compound & method & isomer shift [mm/s] \\
\hline
GdFe4B4 (R1+eFe4B4 tetragonal (eta phase), relative to iron at room temperature; approximate formula, slight rare-earth excess, for Fe, 300 K) & experiment & 0.022 \\
Na2Fe(CN)5NO(H2O)2 (against iron metal at room temperature, for Fe) & experiment & -0.257 \\
Y3Fe5O12 (Ia-3d, garnet, a site, against Fe57 in stainless steel source, for Fe, 300 K) & experiment & 0.55 \\
FeS2 (Pa-3, pyrite, against 310 stainless steel, for Fe, 298 K) & experiment & 0.48 \\
Fe3Al0.5Si0.5 (relative to alpha-Fe; Fe with 8 Fe nearest neighbours (B site), for Fe, 298 K) & experiment & 0.06 \\
CrSbO4 (relative to BaSnO3 source, for Sb, 4.2 K) & experiment & -0.19 \\
YCo12B6 (relative to alpha-Fe foil, 18h site, h1 subspectrum, 0.5 wt% 57Fe, low temperature, for Fe) & experiment & 0.2 \\
Fe9O3(Si6O17)(OH)5 (P21/c, deerite, vs alpha-Fe; Fe3+ doublet with splitting 0.51; natural sample, minor Mg, Al, for Fe, 77 K) & experiment & 0.6 \\
Fe3O4 (Fd-3m, film, spinel, against alpha-Fe at RT; B-site Fe2.5+, surface layers of 100 nm film, for Fe) & experiment & 0.65 \\
Fe5HO8(H2O)4 (ferrihydrite, relative to iron metal; poorly crystalline, defective structure, for Fe, 292 K) & experiment & 0.35 \\
FeBr3 (relative to alpha-Fe, for Fe, 78 K) & experiment & 0.55 \\
Fe2O3 (maghemite, against metallic Fe, octahedral B site, for Fe, 80 K) & experiment & 0.48 \\
Fe0.28TaS2 (relative to iron metal, for Fe, 300 K) & experiment & 0.83 \\
FeCl2(H2O)4 (relative to alpha-Fe, for Fe, 298 K) & experiment & 1.22 \\
Sm2S3 (relative to 149Eu in EuF3 source, for Sm) & experiment & 0.03 \\
HoRhSn (P-62m, Fe2P type, relative to BaSnO3 at 295 K, for Sn, 295 K) & experiment & 1.78 \\
SrFe12O19 (powder, hexagonal ferrite, against 57Fe in Rh; tetrahedral 4f1 site, for Fe, 298 K) & experiment & 0.14 \\
KOsO3N (36.2 keV line of 189Os, relative to 189Ir metal source, for Os) & experiment & -3.3 \\
KFeF3 (relative to Fe metal, for Fe, 298 K) & experiment & 1.33 \\
Fe (film, α, relative to metallic iron; α-Fe-like component of multiphase film on silicon, for Fe, 298 K) & experiment & 0.01 \\
Ru(NH3)5(NO)Cl3(H2O) (relative to Ru metal, for Ru, 4.2 K) & experiment & -0.19 \\
K2SnCl4(H2O) (against alpha-Sn, for Sn, 80 K) & experiment & 1.64 \\
CaTi0.9Fe0.1SiO5 (titanite, against Fe metal; octahedral Fe3+, 55% of area, for Fe, 298 K) & experiment & 0.35 \\
FeOOH (β, against Fe metal, for Fe, 300 K) & experiment & 0.39 \\
EuGe2 (against Eu2O3, for Eu, 295 K) & experiment & -11.5 \\
CuFeS2 (I-42d, powder, chalcopyrite, relative to alpha-Fe, for Fe, 298 K) & experiment & 0.28 \\
SnMo6S8 (relative to BaSnO3, for Sn, 300 K) & experiment & 3.62 \\
Fe79P16B5 (amorphous, average, relative to pure iron, for Fe, 298 K) & experiment & 0.22 \\
Gd2FeSbO7 (Fd-3m, powder, pyrochlore, relative to alpha-Fe, for Fe, 298 K) & experiment & 0.36 \\
Fe3B7O13Br (powder, boracite, site B, against Rh(57Co) source at 4.2 K, for Fe, 4.2 K) & experiment & 1.033 \\
Y3Fe5O12 (Ia-3d, garnet, d site, against Fe57 in stainless steel source, for Fe, 300 K) & experiment & 0.35 \\
Fe0.724Mn0.276 (polycrystal, γ, relative to α-Fe at 298 K, for Fe, 298 K) & experiment & -0.09 \\